The band-gap energy is 2.03 eV for Hg2TeBr3 and 3.4 eV for tin dibromide.